Reported measurements

In the laboratory, Y2Ni15B6 (298 K) shows a monoclinic angle β of 94.37 °.

According to lab measurements, Gd(OH)2Cl (1s monoclinic) has a monoclinic angle β of 111 °.

In the laboratory, V3O5 (monoclinic P21/c, 298 K) shows a monoclinic angle β of 109.48 °.

According to lab measurements, Ca0.8CuO1.93 (powder, monoclinic) has a monoclinic angle β of 104.95 °.